| compound | band gap [eV], experimental |
|---|---|
| CuInTe2 (I-42d, chalcopyrite) | 0.98 |
| Pb0.88Sn0.12Te (Fm-3m, rocksalt, approximate value, 77 K) | 0.14 |
| InP (F-43m, zincblende, 300 K) | 1.35 |
| CdS (direct, approximate value) | 2.5 |
| CuCl (direct) | 3.4 |
| GaAs (direct, extrapolated to 0 K, 0 K) | 1.52 |
| GaN (direct, 0 K) | 3.5 |
| ZnSe (F-43m, sphalerite) | 2.8 |